Experiment gives Sr3(PO4)2 (298 K) a formation enthalpy of -4129 kJ/mol.